Measured properties

Measurements on Si (for Si, 1373 to 1573 K) yield an activation energy of diffusion of 5.14 eV.
Measurements on BeO (polycrystal, bulk diffusion not controlled by impurities, from analysis of several data sets, for Be) yield an activation energy of diffusion of 4 eV.
Measurements on Au (dilute, for Ni, 975 to 1261 K) yield an activation energy of diffusion of 1.83 eV.
Measurements on V (for Ta, 1373 to 2073 K) yield an activation energy of diffusion of 3.12 eV.
Measurements on InAs (for Cd) yield an activation energy of diffusion of 1.2 eV.
By experiment, one obtains for Si (positive interstitial, from pairing kinetics with boron, for Mn, 287 to 363 K) an activation energy of diffusion of 0.72 eV.
By experiment, one obtains for Nb (for N) an activation energy of diffusion of 1.62 eV.
Measurements on Mo (Im-3m, bcc, for Mo) yield an activation energy of diffusion of 5 eV.
By experiment, one obtains for AgBr (for Ag, 541 to 673 K) an activation energy of diffusion of 1 eV.
Measurements on UO2 (powder, chemical diffusion during oxidation to U3O7, for O, 433 to 623 K) yield an activation energy of diffusion of 1.1405 eV.
By experiment, one obtains for Pr7O12 (iota, self-diffusion, near-stoichiometric, at constant oxygen pressure, for O) an activation energy of diffusion of 0.82609 eV.
By experiment, one obtains for Fe (α (bcc), interstitial diffusion, for C) an activation energy of diffusion of 0.83 eV.